Reported measurements

compound, source, static permittivity
"TbPO4 (ceramic, microwave frequency)", measured, 8.5
InSb (300 K), measured, 17.7